Experimental results

FeS2 (Pa-3, pyrite, natural gem material, given as specific gravity, approximate) | experimental | density 4.95 g/cm³